Laboratory data

As measured, CdCl2 (533 to 793 K) is found to have an activation energy of ionic conduction of 1.03 eV.
As measured, (ZrO2)0.97(Y2O3)0.03 (ceramic, tetragonal, extrinsic, grain interior, for O, 473 to 773 K) is found to have an activation energy of ionic conduction of 0.92 eV.
SrBi2Nb2O9 (ceramic, approximate, attributed to oxygen vacancy motion, for O) was studied experimentally, and its activation energy of ionic conduction equals 0.9 eV.
Ce0.8Gd0.2O1.9 (Fm-3m, ceramic, fluorite, for O, 773 to 973 K) was studied experimentally, and its activation energy of ionic conduction equals 0.78 eV.
LiPO3 (amorphous, glass, dc conductivity, for Li) was studied experimentally, and its activation energy of ionic conduction equals 0.7 eV.
La0.8Sr0.2Ga0.83Mg0.17O3 (ceramic, oxygen-deficient, O3-delta, for O) was studied experimentally, and its activation energy of ionic conduction equals 1.076 eV.
KAl11O17 (β-alumina, for K) was studied experimentally, and its activation energy of ionic conduction equals 0.294 eV.
As measured, BaCe0.9Eu0.1O3 (ceramic, perovskite, bulk (grain interior) proton conduction in humid air, fit to sigma*T, oxygen-deficient O3-delta, for H) is found to have an activation energy of ionic conduction of 0.55 eV.
As measured, Zr0.85Ca0.15O1.85 (from ln(conductivity) vs 1/T, independent of oxygen pressure, for O) is found to have an activation energy of ionic conduction of 1.26 eV.
As measured, KHSO4 (for H) is found to have an activation energy of ionic conduction of 0.64 eV.
As measured, La0.20Na0.25Li0.15NbO3 (perovskite, nominal composition, for Li) is found to have an activation energy of ionic conduction of 0.41 eV.
As measured, NaCl (intrinsic) is found to have an activation energy of ionic conduction of 1.9 eV.
TlBr was studied experimentally, and its activation energy of ionic conduction equals 0.7928 eV.
Zr0.92Yb0.16O2.08 (fluorite, 8 mol% Yb2O3 in ZrO2, for O) was studied experimentally, and its activation energy of ionic conduction equals 0.75 eV.
KCl (753 to 953 K) was studied experimentally, and its activation energy of ionic conduction equals 1.88 eV.
La0.58Li0.26TiO3 (perovskite-related, bulk (grain interior), approximate value, for Li) was studied experimentally, and its activation energy of ionic conduction equals 0.3 eV.